Measured properties

By experiment, one obtains for Si (Fd-3m, diamond, 0 K) a Debye temperature of 650 K.

By experiment, one obtains for GaP (300 K) a Debye temperature of 495 K.

By experiment, one obtains for Ce2Mg3(NO3)12(H2O)24 (approximate, low-temperature lattice specific heat, calorimetric) a Debye temperature of 60 K.

By experiment, one obtains for Fe2SiO4 (400 K) a Debye temperature of 506 K.

Measurements on KI (from elastic constants, elastic) yield a Debye temperature of 124 K.

Measurements on YbOs4Sb12 (filled skutterudite, nominal Yb content, fit 2-3.5 K, Yb2O3 impurity present, calorimetric) yield a Debye temperature of 226 K.

Measurements on Ar (solid, low-temperature limit, from T^3 law, calorimetric) yield a Debye temperature of 93 K.

Measurements on Ba8Ni3Si43 (clathrate type-I, resistivity) yield a Debye temperature of 440 K.

Measurements on Pt (bulk value, listed beside LEED surface values) yield a Debye temperature of 234 K.

By experiment, one obtains for K (from Bloch-Grüneisen function, resistivity) a Debye temperature of 114 K.

By experiment, one obtains for Mo (from heat capacity at T near half the Debye temperature, calorimetric) a Debye temperature of 375 K.

Measurements on Si (from low-temperature T^3 heat capacity, calorimetric) yield a Debye temperature of 640 K.

By experiment, one obtains for Ni (Fm-3m, fcc, calorimetric, 293 K) a Debye temperature of 390 K.

Measurements on K (from elastic constants, T to 0 K, elastic) yield a Debye temperature of 91 K.

Measurements on Zr (for T near half the Debye temperature, calorimetric) yield a Debye temperature of 240 K.

By experiment, one obtains for Cu (calorimetric) a Debye temperature of 320 K.

By experiment, one obtains for Cu0.4Ti0.6 (amorphous, melt-spun ribbon, from low-temperature T^3 term, calorimetric) a Debye temperature of 306 K.

By experiment, one obtains for NaCl (cubic) a Debye temperature of 321 K.

By experiment, one obtains for Na (low-temperature limit; may be partly transformed from bcc to hcp, calorimetric) a Debye temperature of 158 K.

Measurements on Cd (calorimetric, 50 to 380 K) yield a Debye temperature of 168 K.

By experiment, one obtains for W (mostly from very low temperature heat capacity, calorimetric) a Debye temperature of 400 K.

By experiment, one obtains for C (graphite) a Debye temperature of 1500 K.

Measurements on Fe (298 K) yield a Debye temperature of 373 K.

Measurements on NaCl (from low-temperature specific heat, calorimetric) yield a Debye temperature of 321 K.

Measurements on Li (fit at T near theta/2, calorimetric) yield a Debye temperature of 420 K.

Measurements on Li (near absolute zero) yield a Debye temperature of 369 K.

Measurements on Sn (295 K) yield a Debye temperature of 160 K.

Measurements on CsBr (Pm-3m, CsCl structure, Hill average of single-crystal constants, elastic, 300 K) yield a Debye temperature of 136.6 K.

By experiment, one obtains for Si (diffraction, 293 K) a Debye temperature of 543 K.

By experiment, one obtains for RbI (low-temperature limit, calorimetric) a Debye temperature of 103 K.

By experiment, one obtains for Zr75Rh25 (metastable crystalline form, calorimetric) a Debye temperature of 204 K.

By experiment, one obtains for Si (high purity, 280 K) a Debye temperature of 645 K.